Laboratory data

compound, source, hyperfine field [kOe]
Ni (for Ni), measured, 75
"Fe3O4 (Fe3+ A site, natural sample, for Fe, 298 K)", measured, 493